{"formula": "CeCO3F (bastnaesite, natural mineral, Ce partly replaced by other rare earths)", "source": "experimental", "density [g/cm³]": 4.99}
{"formula": "Be (P63/mmc, HCP, 298 K)", "source": "experimental", "density [g/cm³]": 1.85}
{"formula": "HgTe (F-43m, zincblende)", "source": "experimental", "density [g/cm³]": 8.07}
{"formula": "AuAg3Te2", "source": "experimental", "density [g/cm³]": 8.85}
{"formula": "Nb3Sn", "source": "experimental", "density [g/cm³]": 8.91}
{"formula": "Ti3Al", "source": "experimental", "density [g/cm³]": 4.3}
{"formula": "Se (trigonal, solid at the melting point, 490 K)", "source": "experimental", "density [g/cm³]": 4.7}
{"formula": "Li (298 K)", "source": "experimental", "density [g/cm³]": 0.55}